Measurements on V5Si3 yield a melting point of 2010 °C.
By experiment, one obtains for HOTeF5 a melting point of 39.1 °C.
Measurements on Ta5Si (congruent) yield a melting point of 2500 °C.
By experiment, one obtains for SnI2 (C2/m) a melting point of 320 °C.